Values from experiment

formula, source, heat capacity [J/(mol K)]
Li (300 K), measured, 24.64
"MgO (polycrystal, 98% dense, 300 K)", measured, 36.2
"SiO2 (amorphous, quartz glass, 273 K)", measured, 42
"S (rhombic, 288 to 318 K)", measured, 21.9
"Mg (hcp, 298 K)", measured, 24.91
"Mg48Si34O85(OH)62 (antigorite, smoothed fit to calorimetric data, 298 K)", measured, 4435.1
"Cu (Fm-3m, fcc)", measured, 24
Ni (293 K), measured, 24.7
"Se (monoclinic, 298.15 K)", measured, 25.09
TlBr, measured, 50.54
Ni (298 K), measured, 26.76
"Mg (mean over range, 293 to 373 K)", measured, 25
Tm (293 K), measured, 27
Pb (average value), measured, 26
"Fe3C (cementite, 298 K)", measured, 105.9
"Fe (at about 50 C, 323 K)", measured, 25.7
"CaSO4(H2O)2 (gypsum, 295 K)", measured, 184.2
"Cu (very pure, 293 K)", measured, 24.3
"Pr (hexagonal, 273 K)", measured, 27
"Ti (hcp, 298 K)", measured, 25.8
GaP (298 K), measured, 43.87
Al (standard conditions), measured, 24.2
"Fe (approximate, constant pressure)", measured, 26.3
"Sr (Fm-3m, fcc, 298 K)", measured, 26.3
Ca (273 K), measured, 26.34
"TaC0.84 (ordered, ordered carbon vacancies, 300 K)", measured, 35.51
"LiI (from polynomial fit to data, 298.15 K)", measured, 50.197
"La (hcp, 298 K)", measured, 26
"Y2.7Yb0.3Al5O12 (garnet, 10 at% Yb-doped, approximate)", measured, 390
CaAl2O4 (298.15 K), measured, 120.8
Bi (293 to 373 K), measured, 26.1
"Al (extrapolated from 296.3 K, 300 K)", measured, 24